Measured properties

Task: give the experimental result for C (diamond).
Answer: Vickers hardness 7000 kgf/mm²

Task: give the experimental result for W2C.
Answer: Vickers hardness 3000 kgf/mm²

Task: give the experimental result for Cr3C2 (film, HV0.01, mean value, tool coating).
Answer: Vickers hardness 2200 kgf/mm²

Q: What Vickers hardness has been measured for B4C?
A: 3000 kgf/mm².

Q: What Vickers hardness has been measured for Fe0.737Si0.166Al0.097 (Sendust ribbon)?
A: 450 kgf/mm².

Q: What Vickers hardness has been measured for Ag3SbS3 (P21/c, pyrostilpnite, 100 g load)?
A: 107 kgf/mm².

Task: give the experimental result for CaWO4 (scheelite, natural mineral, 100 g load).
Answer: Vickers hardness 348 kgf/mm²

Q: What Vickers hardness has been measured for V (Im-3m, bcc)?
A: 125 kgf/mm².

Q: What Vickers hardness has been measured for Mo0.973Hf0.027 (186 K)?
A: 312 kgf/mm².

Task: give the experimental result for Ba8Pd3.8Ge42.2 (Pm-3n, clathrate-I).
Answer: Vickers hardness 544 kgf/mm²

Q: What Vickers hardness has been measured for WC?
A: 1700 kgf/mm².

Q: What Vickers hardness has been measured for Cu9S5 (roxbyite, 50 g load)?
A: 83 kgf/mm².

Q: What Vickers hardness has been measured for Np?
A: 346 kgf/mm².

Q: What Vickers hardness has been measured for LiInSe2 (Pna21, orthorhombic)?
A: 342 kgf/mm².

Task: give the experimental result for Cu (film, electrodeposited, cyanidic electrolyte, dislocation density 3e10 cm-2).
Answer: Vickers hardness 125 kgf/mm²

Task: give the experimental result for LiNbO3 (indentation load 15-200 g).
Answer: Vickers hardness 630 kgf/mm²

Q: What Vickers hardness has been measured for C (Fd-3m, diamond, natural diamond)?
A: 10000 kgf/mm².

Q: What Vickers hardness has been measured for Mo0.9636Os0.0364 (186 K)?
A: 346 kgf/mm².

Task: give the experimental result for TiC (Fm-3m, rocksalt, 298 K).
Answer: Vickers hardness 3200 kgf/mm²

Q: What Vickers hardness has been measured for Cu (high purity, annealed)?
A: 50 kgf/mm².

Q: What Vickers hardness has been measured for BN (cubic)?
A: 5000 kgf/mm².

Task: give the experimental result for Pd77.5Cu6Si16.5 (amorphous).
Answer: Vickers hardness 498 kgf/mm²

Q: What Vickers hardness has been measured for TiO2 (load 0.05 kgf)?
A: 1180 kgf/mm².

Q: What Vickers hardness has been measured for Tm (polycrystal, approximate, evaluated value, 298 K)?
A: 65 kgf/mm².

Task: give the experimental result for CaSO4(H2O)2 (gypsum).
Answer: Vickers hardness 35 kgf/mm²

Task: give the experimental result for Mo0.8954Ir0.1046 (77 K).
Answer: Vickers hardness 805 kgf/mm²

Q: What Vickers hardness has been measured for Pd2Sn (Pnma, paolovite, 50 g load, natural mineral)?
A: 380 kgf/mm².

Q: What Vickers hardness has been measured for Ce (298 K)?
A: 31 kgf/mm².

Task: give the experimental result for Cr3C2 (50 g load).
Answer: Vickers hardness 1350 kgf/mm²

Q: What Vickers hardness has been measured for MgZn (523 K)?
A: 53 kgf/mm².

Task: give the experimental result for TaN (hexagonal).
Answer: Vickers hardness 1100 kgf/mm²

Q: What Vickers hardness has been measured for Cu (polycrystal, annealed, commercial copper)?
A: 55 kgf/mm².